Experimental results

composition, source, Vickers hardness [kgf/mm²]
Cr7C3 (50 g load), measured, 1336
Mo0.797Re0.203 (411 K), measured, 235
"W ((110) face, 100 g load, zone melted)", measured, 405
"Bi (natural mineral, mean)", measured, 18